Laboratory data

compound	pressure derivative of the bulk modulus (measured)
KBr (Fm-3m, rock-salt)	5.4
NaCl (Fm-3m, rock salt, isothermal modulus, 300 K)	5.3
DyMn2 (Fd-3m, C15)	6.1
GaN (4-coordinated)	3
Fe (P63/mmc, ε (hcp), Vinet fit to compression data to 304 GPa, extrapolated to zero pressure)	5.8
SrO	5.1
NaI (powder, isothermal)	5.7
MgAl2O4 (Fd-3m, spinel, adiabatic)	4.9
Ar (solid, isothermal, 65 K)	8
GaSb (F-43m, zincblende)	4.9
Re (P63/mmc, hcp, 298 K)	4.3
CsI (298 K)	5.4
Ca3Al2(O4H4)3 (powder, katoite (hydrogrossular))	4.1
MgO (Fm-3m, rock salt, adiabatic modulus, 300 K)	3.9
Co2SiO4 (Fd-3m, γ (spinel), isothermal, fitted together with K = 2.03 Mbar, uncertainty 4.6)	5
Sn	4.8
RbCl (Fm-3m, rock salt, adiabatic, 295 K)	5.5
BN (F-43m, zincblende)	4.5
Co2SiO4 (Fd-3m, γ, spinel, isothermal, uncertainty ±4.6)	5
Th	4.9
KBr (adiabatic)	5.4
GaN (hexagonal)	3.2
KBr (Fm-3m, NaCl structure, isothermal pressure derivative of adiabatic modulus, 298 K)	5.6
LiF (Fm-3m, rocksalt, adiabatic)	5.1